## Bi3Ti1.5W0.5O9 (Cmc21, powder, Aurivillius, A2_1am)
Experimental results
ferroelectric Curie temperature: 735 °C

## BaTi0.96Sn0.04O3 (ceramic, orthorhombic)
Experimental results
ferroelectric Curie temperature: 95 °C